SiO2 (powder, specific gravity, filler stable to 573 C) by measurement -> density 2.65 g/cm³
Hg3SiS2F6 (α, orthorhombic, direct experimental density) by measurement -> density 6.57 g/cm³
W20O58 (monoclinic) by measurement -> density 7.15 g/cm³
TiO2 (Pbca, brookite, specific gravity, artificially prepared) by measurement -> density 4.1 g/cm³
Cs2SnAs2Se9 (monoclinic) by measurement -> density 4.761 g/cm³
TiCl3 (298 K) by measurement -> density 2.69 g/cm³
LiGaO2 (orthorhombic) by measurement -> density 4.17 g/cm³
PbCO3 (cerussite, approximate value) by measurement -> density 6.5 g/cm³
GaPO4 (α-quartz homeotype, 298 K) by measurement -> density 3.57 g/cm³
Zn5(CO3)2(OH)6 (hydrozincite) by measurement -> density 3.7 g/cm³
Ca4Al2O7(H2O)13 (printed as relative density) by measurement -> density 2.02 g/cm³
SnP3 (273 K) by measurement -> density 4.1 g/cm³